Values from experiment

V8C7 (approximate, ordered, below disordering transition, 1373 K) by measurement -> resistivity 115 μΩ cm
W (along [111], 90 K) by measurement -> resistivity 0.84 μΩ cm
Cu (fcc, rounded to one significant figure, 298 K) by measurement -> resistivity 2 μΩ cm
Cu (polycrystal, conductivity, overhead-line conductor grade, 293 K) by measurement -> resistivity 1.8 μΩ cm
CrB2 by measurement -> resistivity 56 μΩ cm
V6C5 (approximate, just above ordering transition, 1553 K) by measurement -> resistivity 153 μΩ cm
Fe0.65Ni0.35 (fcc, Invar, 36 wt% Ni) by measurement -> resistivity 75 μΩ cm
Pb (conductivity) by measurement -> resistivity 22 μΩ cm
Cu0.951Zn0.049 (95 wt% Cu, 273 K) by measurement -> resistivity 2.8 μΩ cm
SNBr0.4 (conductivity, approximate, brominated (SN)x, bromine content approximate, along b, 298 K) by measurement -> resistivity 25 μΩ cm
Na (ideal, residual resistivity subtracted, 80 K) by measurement -> resistivity 0.81 μΩ cm
W (1200 K) by measurement -> resistivity 30 μΩ cm
Na (73 K) by measurement -> resistivity 0.6 μΩ cm
Bi (refined metal) by measurement -> resistivity 120 μΩ cm
Cu (high purity, solid at melting point, 1357.65 K) by measurement -> resistivity 10 μΩ cm
W (Im-3m, bcc, 293 K) by measurement -> resistivity 5.5 μΩ cm